Measured properties

compound	vacancy formation energy (measured) [eV]
Cu (monovacancy)	1.29
Mg	0.81
Pt (fcc)	1.32
Fe (Im-3m, bcc)	1.79
Ni (for Ni)	1.7
Au (fcc)	0.95
CoSi2 (uncertainty 0.7 eV; vacancy species not identified; assumes all thermal vacancies quenched in)	1.1
Ag (Fm-3m, fcc)	1.1
Fe (Im-3m, bcc, paramagnetic)	1.8
La0.6Sr0.4Co0.8Fe0.2O3 (perovskite, apparent enthalpy from Arrhenius plot of equilibrium vacancy concentration in air, for O)	0.62
NiTi (austenite, vacancy type (Ni or Ti) not identified; near-equiatomic shape memory alloy)	0.77
Si (neutral vacancy)	3.6
Cu (fcc, monovacancy)	1.24
In	0.43